## BaHPO4 (Pccn, at 589 nm, least principal value)
Measured results
refractive index: 1.617

## LiNbO3 (at 633 nm, light polarised at 35° to y)
Measured results
refractive index: 2.2

## Al (film, at 250 nm)
Measured results
refractive index: 0.17

## Mn(OH)2 (at 589 nm, pyrochroite, natural mineral, in the basal plane)
Measured results
refractive index: 1.72

## NaCa2Mg2(AsO4)3 (Ia-3d, at 589 nm, garnet)
Measured results
refractive index: 1.707

## CaMg(CO3)2 (at 589 nm, dolomite, in the basal plane)
Measured results
refractive index: 1.68

## GaP (at 1000 nm)
Measured results
refractive index: 3.11

## Ca(IO3)2(H2O)6 (at 532 nm, least principal value)
Measured results
refractive index: 1.625

## Al2O3 (film, at 550 nm)
Measured results
refractive index: 1.6

## TiO2 (powder, anatase, average over directions)
Measured results
refractive index: 2.55

## U6O17(H2O)10 (at 589 nm, ianthinite, least principal value)
Measured results
refractive index: 1.674

## GaAs (at 1150 nm, cubic (-43m))
Measured results
refractive index: 3.43

## Ca8(B6O11)3Cl4(H2O)4 (at 589 nm, hilgardite, least principal value)
Measured results
refractive index: 1.63

## HgO (at 589 nm, montroydite, orthorhombic, least principal value)
Measured results
refractive index: 2.37

## CaTiO3 (Pnma, at 589 nm, perovskite, mean index, natural mineral)
Measured results
refractive index: 2.34

## TiO2 (P42/mnm, at 579 nm, rutile, along c)
Measured results
refractive index: 2.9085

## LiNbO3 (film, at 632.8 nm, LPE film on C-cut LiTaO3, in the basal plane)
Measured results
refractive index: 2.288

## MgSiF6(H2O)6 (at 656 nm, along c)
Measured results
refractive index: 1.3587

## TlV(SO4)2(H2O)12 (at 589 nm)
Measured results
refractive index: 1.514

## Fe (film, at 486 nm, electrolytically deposited)
Measured results
refractive index: 2.43

## SiO2 (at 768 nm, α-quartz, in the basal plane, 298 K)
Measured results
refractive index: 1.539

## CaV6O16(H2O)9 (P21/m, at 589 nm, hewettite, middle principal value)
Measured results
refractive index: 2.18

## SiC (F-43m, at 467 nm, 3C)
Measured results
refractive index: 2.7104

## LiNbO3 (at 441.6 nm, doped 0.34 at% Nd, 2.56 mol% MgO, along c)
Measured results
refractive index: 2.2798